Measured properties

Task: give the experimental result for Sr0.6Ba0.4Nb2O6 (tungsten bronze).
Answer: ferroelectric Curie temperature 78 °C